Dy | experimental | Curie temperature 84.7 K
Tb0.1Zr0.9Fe2 | experimental | Curie temperature 636 K
FeTe (H (hexagonal), 2D thin layers) | experimental | Curie temperature 220 K
Ni3Mn (Pm-3m, Cu3Au type, ordered) | experimental | Curie temperature 753 K
Pr3Co11B4 (P6/mmm) | experimental | Curie temperature 385 K
Th0.6U0.4Co2Si2 (I4/mmm, polycrystal, ThCr2Si2 type, Co moments order; U moments order antiferromagnetically at lower temperature) | experimental | Curie temperature 205 K
MnFe2O4 (spinel) | experimental | Curie temperature 570 K
SmMn2Ge2 (I4/mmm, ThCr2Si2 type, upper transition, antiferromagnetic between 150 and 100 K) | experimental | Curie temperature 340 K
Ni (extrapolated from susceptibility data) | experimental | Curie temperature 629 K
Ho3Fe5O12 (Ia-3d, garnet, ferrimagnetic Neel temperature) | experimental | Curie temperature 567 K
CuFe2O4 (spinel, ferrimagnetic Néel temperature) | experimental | Curie temperature 780 K
GdCo3 (amorphous, film) | experimental | Curie temperature 750 K